Reported measurements

By experiment, one obtains for NiSO4 (V, to NiSO4 VI, read from phase diagram, 593 K) a transition pressure of 81 kbar.
Measurements on CaCO3 (R-3c, calcite, to aragonite, 673 K) yield a transition pressure of 8 kbar.